Measured properties

formula, source, elastic constant C14 [GPa]
"SiO2 (α-quartz, sign depends on axis convention, 298 K)", measured, 18
"Fe2O3 (R-3c, α, 300 K)", measured, -13
"La3Ga5SiO14 (P321, langasite, 1224 K)", measured, 11
"SiO2 (α quartz, constant electric field, 298 K)", measured, 18
Fe2O3 (hematite), measured, 13
Sb (298 K), measured, 22